Going from RhAsS to argon (Ar), the energy gap rises from 1.2 eV to 14.2 eV.